[experimental] BaTiO3 (ceramic, commercial poled ceramic, constant stress, along poling direction): static permittivity = 1900
[experimental] LaLuO3 (perovskite): static permittivity = 22
[experimental] Na0.5K0.5NbO3 (ceramic, orthorhombic perovskite, hot pressed, poled, free (constant stress), parallel to poling axis): static permittivity = 420
[experimental] GaAs (approximate, microwave substrate): static permittivity = 12.5
[experimental] Ge (n-type): static permittivity = 16
[experimental] Ca(Fe0.5Nb0.5)O3 (ceramic, microwave frequency): static permittivity = 40
[experimental] Pb0.988(Ti0.48Zr0.52)0.976Nb0.024O3 (ceramic, poled soft PZT, constant stress): static permittivity = 1700
[experimental] CdS (hexagonal, along c): static permittivity = 10.4
[experimental] SiO2 (α-quartz, in the basal plane): static permittivity = 4.514
[experimental] BaTiO3 (tetragonal, [111]-poled multidomain, 40 um domains, constant stress, along [111], 298 K): static permittivity = 2185
[experimental] RbCl (298 K): static permittivity = 4.91
[experimental] NaCl (298 K): static permittivity = 6
[experimental] NH4NO3 (solid, at 5 to 50 kHz, 322 K): static permittivity = 10.7
[experimental] Ba4La2Ti4Ta6O30 (ceramic, at microwave frequency): static permittivity = 131.8
[experimental] CaGa2O4 (ceramic, at microwave frequency, sintered at 1275 C): static permittivity = 10.6
[experimental] NaCl (control plate, at 10 MHz, 293 K): static permittivity = 5.87